Values from experiment

compound & method & Pockels coefficient [pm/V] \\
\hline
ZnTe (at 633 nm, r41, high frequency (radio frequency or higher)) & experiment & 4.3 \\
Ba0.25Sr0.75Nb2O6 (r51, absolute value, 298 K) & experiment & 42 \\
LiNbO3 (ferroelectric, 3m, r13, clamped) & experiment & 8.6 \\
CsH2AsO4 (tetragonal (-42m), r63) & experiment & 19 \\